In the laboratory, In2O3 (film, direct allowed, 120 nm thick, annealed at 300 C, Tauc plot) shows an optical gap of 3.71 eV.
According to lab measurements, NiMoO4 (powder, UV-Vis diffuse reflectance) has an optical gap of 2.81 eV.
In the laboratory, Al2O3 (R-3c, corundum (α)) shows an optical gap of 8.75 eV.
In the laboratory, Si0.89Ge0.11 (amorphous, film, hydrogenated (a-Si1-xGex:H), glow discharge) shows an optical gap of 1.69 eV.
In the laboratory, CdSe (film, electrodeposited film, largest crystallite size, optical absorption) shows an optical gap of 1.74 eV.
According to lab measurements, ZnO (film, window layer in solar cell, external quantum efficiency) has an optical gap of 3.33 eV.
According to lab measurements, AgBr (mostly optical values, may exceed electronic gap) has an optical gap of 2.8 eV.
According to lab measurements, Cs2Au2Br6 (distorted perovskite, optical reflectivity) has an optical gap of 1.6 eV.
In the laboratory, TiO2 (I41/amd, film, anatase, on quartz, annealed in air at 900 °C, optical transmission and reflection) shows an optical gap of 3.37 eV.
According to lab measurements, Ga2O3 (table mostly from optical gaps) has an optical gap of 4.6 eV.
In the laboratory, Si0.945H0.055 (amorphous, film, a-Si:H, 5.5% H, LPCVD at 475 C, Tauc plot) shows an optical gap of 1.52 eV.
In the laboratory, ZnFe2O4 shows an optical gap of 1.9 eV.
In the laboratory, As2S3 (amorphous, optical absorption) shows an optical gap of 2.34 eV.
In the laboratory, ZnO (P63mc, film, wurtzite, direct, transmittance spectrum fit) shows an optical gap of 3.26 eV.
According to lab measurements, CdS (from knee of photoacoustic spectrum, transducer photoacoustic spectroscopy) has an optical gap of 2.4 eV.
In the laboratory, ZnO (P63mc, film, wurtzite, direct transition assumed, RF sputtered, optical transmission) shows an optical gap of 3.28 eV.
According to lab measurements, SnO2 (film, 3.6e+19 carriers per cm³, oxygen-deficient SnOx, sprayed, degenerate n-type) has an optical gap of 4.0 eV.
According to lab measurements, BaTiO3 (tetragonal, indirect, square-root absorption extrapolation, includes phonon energy, optical transmission, along c, 298 K) has an optical gap of 3.1 eV.
According to lab measurements, AgInSe2 (I-42d, film, chalcopyrite, direct allowed, substrate at 573 K, 14 nm crystallites, optical absorption) has an optical gap of 1.24 eV.
In the laboratory, As2S3 (amorphous, Tauc extrapolation, quadratic law, optical absorption, 298 K) shows an optical gap of 2.32 eV.
According to lab measurements, Se (amorphous) has an optical gap of 2.09 eV.
In the laboratory, ZnO (P63mc, film, wurtzite, direct, doped 1 at.% Al, sputtered at 500 C, optical absorption) shows an optical gap of 3.33 eV.
In the laboratory, Bi2S3 (film, bismuthinite, orthorhombic, direct forbidden, annealed at 300 C, optical absorption) shows an optical gap of 1.28 eV.
According to lab measurements, SnO2 (tetragonal, nearly stoichiometric, listed as fundamental bandgap, in the basal plane, 298 K) has an optical gap of 3.47 eV.